[experimental] KNO2: ferroelectric Curie temperature = 47 °C
[experimental] Pb0.57Bi0.43Ti0.57Sc0.43O3 (perovskite): ferroelectric Curie temperature = 402 °C
[experimental] BaBi4Ti4O15: ferroelectric Curie temperature = 396 °C
[experimental] PbTiO3: ferroelectric Curie temperature = 480 °C